Tl1.64Ba2Ca1.87Cu3.11O10 (tetragonal, unspecified oxygen excess delta) by measurement -> superconducting temperature 125 K
LaMo6Se8 by measurement -> superconducting temperature 11.4 K
Pb by measurement -> superconducting temperature 7.197 K
Be22Re by measurement -> superconducting temperature 9 K